BaTiO3 | measured | refractive index 2.49